Experiments find that Si ((111) face, n-type, type-A epitaxial interface, 7-fold coordinated, ideality 1.3-1.5, with CoSi2) has a Schottky barrier for electrons of 0.78 eV.
Experiments find that Si ((111) face, n-type Si, type-B epitaxial interface, flat-band, with NiSi2) has a Schottky barrier for electrons of 0.79 eV.
Experiments find that Si ((111) face, laterally homogeneous, image-force corrected, with MoSi2) has a Schottky barrier for electrons of 0.68 eV.
Experiments find that Ge (n-type, with Pb) has a Schottky barrier for electrons of 0.51 eV.
Experiment gives InSb (n-type, with Au, 300 K) a Schottky barrier for electrons of 0.18 eV.
Experiment gives Ta2O5 (film, gas-anodized oxide, with Ta, 298 K) a Schottky barrier for electrons of 1.1 eV.
Experiment gives SiC (P63mc, (0001) face, 6H, n-type, 15 A Cu as deposited, with Cu, 298 K) a Schottky barrier for electrons of 0.6 eV.
Experiments find that SiO2 (amorphous, film, with Ag) has a Schottky barrier for electrons of 4.1 eV.
Experiments find that GaAs ((100) face, effective, 0.1 V reverse bias, n-type, HCl-treated surface, HCl step first, with Ni) has a Schottky barrier for electrons of 0.73 eV.
Experiments find that GaN (1.3e+17 carriers per cm³, neutron-irradiated 60 h (DTN area), high 14C content, leaky non-ideal diode, ideality factor 1.71, with Pt) has a Schottky barrier for electrons of 0.45 eV.
Experiments find that ZnO (film, (000-1) face, O-terminated surface, Mn deposited at room temperature, before annealing, with Mn, 298 K) has a Schottky barrier for electrons of 1.1 eV.
Experiments find that GaP ((100) face, 1.1e+17 carriers per cm³, 20-45 A Pd interlayer under Au, chemically deposited, with Pd, 300 K) has a Schottky barrier for electrons of 1.4 eV.
Experiments find that SiC (6H, before anneal, primary barrier of inhomogeneous contact, with Ni) has a Schottky barrier for electrons of 1 eV.
Experiments find that Ge (n-type, with Au) has a Schottky barrier for electrons of 0.6 eV.
Experiments find that Se (amorphous, with Au) has a Schottky barrier for electrons of 1.3 eV.
Experiment gives GaP (n-type; average where reported values spread, with Mg, 300 K) a Schottky barrier for electrons of 1 eV.
Experiments find that Si (n-type, with Zr) has a Schottky barrier for electrons of 0.55 eV.
Experiment gives GaAs ((100) face, 6e+16 carriers per cm³, n-type, Se-doped, clean oxide-free surface, with Ag, 298 K) a Schottky barrier for electrons of 0.89 eV.
Experiment gives Si (n-type Si, mostly polycrystalline silicide, with CoSi2) a Schottky barrier for electrons of 0.64 eV.
Experiments find that GaAs (n-type, vacuum-cleaved surface, with Cu, 300 K) has a Schottky barrier for electrons of 0.87 eV.
Experiments find that CdTe (n-type, chemically etched (Br in methanol) surface, approximate, with Ag) has a Schottky barrier for electrons of 0.7 eV.
Experiments find that Si ((111) face, laterally homogeneous, image-force corrected, with Al) has a Schottky barrier for electrons of 0.79 eV.
Experiments find that Si (n-type, about 0.5 ohm cm, with Ag) has a Schottky barrier for electrons of 0.68 eV.
Experiment gives GaAs (n-type, HCl:H2O cleaned, as-deposited contact, with Ti) a Schottky barrier for electrons of 0.77 eV.
Experiment gives Si ((111) face, n-type, with Pd2Si) a Schottky barrier for electrons of 0.73 eV.
Experiment gives GaAs (typical value, clean interface, zero field, with Au, 300 K) a Schottky barrier for electrons of 1 eV.
Experiment gives GaN (n-type, ideality factor about 1.28, with Ti) a Schottky barrier for electrons of 0.58 eV.
Experiments find that SiC (P63mc, 6H, n-type, oxide-like interface layer suspected, with Ni) has a Schottky barrier for electrons of 1 eV.
Experiments find that GaAs ((100) face, 6e+16 carriers per cm³, n-type, clean oxide-free interface, with Al) has a Schottky barrier for electrons of 0.84 eV.
Experiment gives GaP (n-type, chemically etched surface, with Ag, 300 K) a Schottky barrier for electrons of 1.2 eV.
Experiments find that GaN ((-12-10) face, n-type, UHV cleaved, with Au) has a Schottky barrier for electrons of 1.6 eV.
Experiments find that Si ((111) face, C2H5-terminated n-Si, with Hg) has a Schottky barrier for electrons of 0.88 eV.